- Cr (isotropic): Young's modulus (experimental) 279.1 GPa
- Fe (polycrystal, electrolytic iron, annealed, 298 K): Young's modulus (experimental) 205.94 GPa
- Pr (polycrystal, 298 K): Young's modulus (experimental) 35.2 GPa
- Re (hexagonal, 298 K): Young's modulus (experimental) 461.6 GPa
- CaF2 (Fm-3m, fluorite, along [110]): Young's modulus (experimental) 101 GPa
- C (polycrystal, diamond, 300 um thick CVD, preferentially <110> textured, some large voids in sample): Young's modulus (experimental) 1198 GPa
- Cu3Sn (orthorhombic ε): Young's modulus (experimental) 133.49 GPa
- W (298 K): Young's modulus (experimental) 386 GPa